By experiment, one obtains for Ba2YCu3O6.5 (Y-O(2), for Y-O) a bond length of 2.404 Å.
Measurements on UO2F2 (short bond in uranyl group, for U-O) yield a bond length of 1.74 Å.
Measurements on Ne (fcc, extrapolated to 0 K and zero pressure, for Ne-Ne, 0 K) yield a bond length of 3.13 Å.
By experiment, one obtains for CaO (Fm-3m, rock-salt, for Ca-O) a bond length of 2.398 Å.